Measured properties

When Au (polycrystal, cast block, average over directions) is measured, the shear modulus is 27.9 GPa.
Researchers measured Fe (80 K) and found that its shear modulus is 86.8 GPa.
When NaF is measured, the shear modulus is 31.4 GPa.
When Cu (Fm-3m, fcc) is measured, the shear modulus is 46 GPa.
Researchers measured Ca (isotropic aggregate, extrapolated to 0 K, averaged literature data, 0 K) and found that its shear modulus is 7.85 GPa.
Researchers measured Pd77.5Cu6Si16.5 (amorphous, annealed) and found that its shear modulus is 34.8 GPa.
Researchers measured Th (α (fcc)) and found that its shear modulus is 31.6 GPa.
Researchers measured Sr(NO3)2 (Hill average of single-crystal elastic constants, 298 K) and found that its shear modulus is 13.8 GPa.
When NaCl (Fm-3m, polycrystal, halite, polycrystalline average, 298 K) is measured, the shear modulus is 15 GPa.
Researchers measured TlBr (close to c44, not an isotropic average) and found that its shear modulus is 7.58 GPa.
Researchers measured Al (773 K) and found that its shear modulus is 18.1 GPa.
When PbF2 is measured, the shear modulus is 22.4 GPa.
Researchers measured RbF (Fm-3m, rock salt, Hill average of single-crystal constants, 295 K) and found that its shear modulus is 12.84 GPa.
When NaCl (Fm-3m, halite) is measured, the shear modulus is 14.4 GPa.
When Mg1.74Fe0.26SiO4 (Imma, wadsleyite) is measured, the shear modulus is 108 GPa.
Researchers measured Cu0.7Zn0.3 (70-30 brass, average of handbook values) and found that its shear modulus is 41.4 GPa.
Researchers measured Au (polycrystal, wire) and found that its shear modulus is 27.6 GPa.
Researchers measured Co (hexagonal) and found that its shear modulus is 75 GPa.
When Si3N4 (ceramic, extrapolated to zero porosity, 298 K) is measured, the shear modulus is 121 GPa.
When TiZrHfBeCuNi (amorphous) is measured, the shear modulus is 40.25 GPa.
Researchers measured CaO (lime, Hill average from single-crystal moduli, 298 K) and found that its shear modulus is 81.2 GPa.
Researchers measured Pb (293 K) and found that its shear modulus is 5.5 GPa.
When NbC0.97 (used for 600 C calculation) is measured, the shear modulus is 217 GPa.
When KBr (Fm-3m, rock salt, Hill average of single-crystal constants, 300 K) is measured, the shear modulus is 7.9 GPa.